By experiment, one obtains for Ge (impurity interstitial, p-type, from 220-270 K annealing, for Ga) an interstitial migration energy of 0.4 eV.

By experiment, one obtains for Ag0.9186Zn0.0814 (self-interstitial in solid solution) an interstitial migration energy of 0.46 eV.

By experiment, one obtains for Si (positively charged interstitial, for Si, 373 to 423 K) an interstitial migration energy of 0.85 eV.

Measurements on AgBr (indirect (non-collinear) interstitialcy jump, for Ag) yield an interstitial migration energy of 0.27 eV.